{"formula": "K3Fe(CN)6", "source": "lab-measured", "density [g/cm³]": 1.9}
{"formula": "Ca3Si(OH)6(CO3)(SO4)(H2O)12 (thaumasite, calculated from X-ray cell, 230 K)", "source": "lab-measured", "density [g/cm³]": 1.9}
{"formula": "RbN3 (293 K)", "source": "lab-measured", "density [g/cm³]": 2.8}
{"formula": "K2SO4 (Pnma, arcanite)", "source": "lab-measured", "density [g/cm³]": 2.7}
{"formula": "Fe2O3 (R-3c, hematite, natural mineral, given as specific gravity)", "source": "lab-measured", "density [g/cm³]": 5.1}
{"formula": "I2 (Cmce, A14 (orthorhombic))", "source": "lab-measured", "density [g/cm³]": 4.9}
{"formula": "Ga (base-centred orthorhombic, 293 K)", "source": "lab-measured", "density [g/cm³]": 5.9}
{"formula": "Al2O3 (film, rhombohedral)", "source": "lab-measured", "density [g/cm³]": 3.9}
{"formula": "Pb2CO3Cl2 (phosgenite)", "source": "lab-measured", "density [g/cm³]": 6.2}
{"formula": "Er3Fe5O12 (Ia-3d, garnet)", "source": "lab-measured", "density [g/cm³]": 6.9}
{"formula": "Al6Si2O13 (mullite)", "source": "lab-measured", "density [g/cm³]": 3.1}
{"formula": "GeI4 (cubic)", "source": "lab-measured", "density [g/cm³]": 4.3}